Measured properties

By experiment, one obtains for Lu3Al5O12 (Ia-3d, at 589 nm, garnet) a refractive index of 1.842.
By experiment, one obtains for Yb3Si2O7 (at 589 nm, least principal value) a refractive index of 1.76.
By experiment, one obtains for MnCl2(H2O)4 (P21/c, at 589 nm, monoclinic, greatest principal value) a refractive index of 1.607.
By experiment, one obtains for KAlSi2O6 (at 589 nm, leucite, least principal value) a refractive index of 1.508.
By experiment, one obtains for PbNb4O11 (at 1064.2 nm, along b, 298 K) a refractive index of 2.301.
Measurements on MgSiO3 (at 589 nm, clinoenstatite (monoclinic), synthetic, middle principal value) yield a refractive index of 1.652.
By experiment, one obtains for Ba2NaNb5O15 (at 1060 nm, middle principal value) a refractive index of 2.261.
Measurements on KH2AsO4 (I-42d, at 535 nm, tetragonal, along c) yield a refractive index of 1.5252.
Measurements on Rb2Mn(SO4)2(H2O)6 (at 486.1 nm, least principal value, 298 K) yield a refractive index of 1.4821.
By experiment, one obtains for CaAl2Si2O8 (at 589 nm, anorthite, average over directions) a refractive index of 1.585.
Measurements on Mg0.13Fe0.87SiO3 (at 589 nm, clinopyroxene (clinoenstatite-clinoferrosilite series), greatest principal value) yield a refractive index of 1.777.
By experiment, one obtains for CaHPO4(H2O)2 (Cc, at 589 nm, brushite, greatest principal value) a refractive index of 1.549.
By experiment, one obtains for KAlSi3O8 (at 589 nm, feldspar) a refractive index of 1.525.
By experiment, one obtains for S (at 589 nm, orthorhombic, greatest principal value) a refractive index of 2.2454.
By experiment, one obtains for Pd (film, at 1100 nm) a refractive index of 3.09.
Measurements on CaYAlO4 (Nd-doped, along c, 298 K) yield a refractive index of 1.909.